Values from experiment

## Be (at 1030 nm, 298 K)
Lab-measured results
extinction coefficient: 3.96